## Al (473 K)
Measured results
thermal conductivity: 225 W/(m K)

## PbBi2S4 (total, n-type, 800 K)
Measured results
thermal conductivity: 0.65 W/(m K)

## (Sm0.5La0.5)2Zr2O7 (ceramic, pyrochlore, average over temperature)
Measured results
thermal conductivity: 1.4 W/(m K)

## Ca (80 K)
Measured results
thermal conductivity: 190 W/(m K)

## Gd3Sc2Ga3O12 (Ia-3d, garnet, undoped, 300 K)
Measured results
thermal conductivity: 6.4 W/(m K)

## Mg2Al4Si5O18 (ceramic, cordierite, bulk density 2.3 g/cm3, 0-1% water absorption, 573 K)
Measured results
thermal conductivity: 2.6 W/(m K)

## BN (polycrystal, hexagonal, pyrolytic (CVD), textured, in the basal plane, 473 K)
Measured results
thermal conductivity: 60 W/(m K)

## Pb (573 K)
Measured results
thermal conductivity: 31 W/(m K)

## CaTiO3 (ceramic, 2.2% porosity, 750 K)
Measured results
thermal conductivity: 3.6 W/(m K)

## KCl (273 K)
Measured results
thermal conductivity: 7 W/(m K)

## Hg (solid, along c, 86 K)
Measured results
thermal conductivity: 40 W/(m K)

## Al2O3 (ceramic, 99.5% alumina, specific gravity 3.89, 673 K)
Measured results
thermal conductivity: 12 W/(m K)

## BeO (ceramic, 99.25% BeO, about 95% dense, 373 K)
Measured results
thermal conductivity: 264 W/(m K)

## Cu (250 K)
Measured results
thermal conductivity: 406 W/(m K)

## Cu (purity-limited, conductor copper, 4.2 K)
Measured results
thermal conductivity: 700 W/(m K)

## Ni0.889Cr0.111 (nominal binary alloy, composition converted from weight %, 373 K)
Measured results
thermal conductivity: 19 W/(m K)